- Zr (P63/mmc, hcp): density (experimental) 6.505 g/cm³
- CoAsS (Pca21, cobaltite): density (experimental) 6.34 g/cm³
- Cu2SiTe3 (cubic or tetragonal, 300 K): density (experimental) 5.69 g/cm³
- La0.8Ca0.2Cr0.78Co0.1Fe0.12O3 (powder, orthorhombic perovskite, X-ray density): density (experimental) 6.24 g/cm³
- V (approximate, 99.8% V): density (experimental) 6.1 g/cm³
- Si3N4 (whisker, printed as specific gravity): density (experimental) 3.2 g/cm³
- MgSO3(H2O)6 (hexagonal, calculated from X-ray cell): density (experimental) 1.723 g/cm³
- Au (ccp, 293 K): density (experimental) 19.32 g/cm³
- BaCeO3 (tetragonal): density (experimental) 6.363 g/cm³
- Nb5Si3 (β): density (experimental) 7.2 g/cm³
- Ge3N4 (R-3, rhombohedral): density (experimental) 5.29 g/cm³
- KCl (Fm-3m, sylvite, given as specific gravity): density (experimental) 1.99 g/cm³